{"formula": "Nb3Ge (approximate, highest observed)", "source": "measured", "superconducting temperature [K]": 23}
{"formula": "Ta3Ge (Pm-3n, film, A15, highest reported, composition may deviate from 3:1)", "source": "measured", "superconducting temperature [K]": 8}
{"formula": "BSr2Ca2Cu3O9 (B-1223, highest reported, optimized doping, nominal oxygen content)", "source": "measured", "superconducting temperature [K]": 75}
{"formula": "WC (Fm-3m, B1 (NaCl type), about 10% nonmetal vacancies)", "source": "measured", "superconducting temperature [K]": 10}
{"formula": "Bi2Sr2Ca2Cu3O10 (film, Bi-2223, zero resistance)", "source": "measured", "superconducting temperature [K]": 110}
{"formula": "Nb0.495Zr0.5 (Im-3m, β (bcc))", "source": "measured", "superconducting temperature [K]": 10}
{"formula": "LaO0.5F0.5BiSe2 (P4/nmm, midpoint, 50% resistivity drop)", "source": "measured", "superconducting temperature [K]": 3.4}
{"formula": "HgBa2Ca4Cu5O12 (P4/mmm, highest Tc, O12+delta)", "source": "measured", "superconducting temperature [K]": 110}